{"formula": "Cu2FeSn3S8 (I41/a, at 580 nm, rhodostannite, R2, polished section of natural mineral)", "source": "experimental", "reflectance [%]": 30.8}
{"formula": "As (at 600 nm, native arsenic, mean over natural sample, unpolarised light)", "source": "experimental", "reflectance [%]": 43.2}
{"formula": "Cr (film, at 400 nm, normal incidence, mirror coating)", "source": "experimental", "reflectance [%]": 58}
{"formula": "MnOOH (at 650 nm, manganite (γ), least principal value)", "source": "experimental", "reflectance [%]": 13.7}
{"formula": "NaCl (at 33000 nm, rock salt, residual-ray band)", "source": "experimental", "reflectance [%]": 1.7}
{"formula": "Fe3O4 (magnetite, white light, natural mineral, mean value)", "source": "experimental", "reflectance [%]": 21.1}
{"formula": "MgV2O4 (Fd-3m, at 650 nm, magnesiocoulsonite, spinel, natural mineral)", "source": "experimental", "reflectance [%]": 13.7}
{"formula": "NiS (at 580 nm, millerite, R1 of anisotropic pair R1-R2, polarised)", "source": "experimental", "reflectance [%]": 57.2}
{"formula": "CaMn2O4 (at 589 nm, marokite, maximum of anisotropic reflectance, polished section)", "source": "experimental", "reflectance [%]": 18.7}
{"formula": "Rh (film, at 650 nm, fresh vacuum-evaporated surface)", "source": "experimental", "reflectance [%]": 79.9}
{"formula": "Cu3(CO3)2(OH)2 (at 370 nm, azurite, mean over grain orientations, in air, unpolarised)", "source": "experimental", "reflectance [%]": 9.9}
{"formula": "CdTe (at 68800 nm, reststrahlen peak maximum, 298 K)", "source": "experimental", "reflectance [%]": 77}
{"formula": "MgAl2O4 (at 400 nm, spinel, natural mineral, mean of measurements)", "source": "experimental", "reflectance [%]": 7.4}
{"formula": "ZnS (F-43m, sphalerite, visible light, polished section)", "source": "experimental", "reflectance [%]": 15}
{"formula": "Cu (at 10600 nm, mainly polished surfaces, 298 K)", "source": "experimental", "reflectance [%]": 99}
{"formula": "FeS2 (Pa-3, at 589.3 nm, pyrite, specimen a)", "source": "experimental", "reflectance [%]": 55}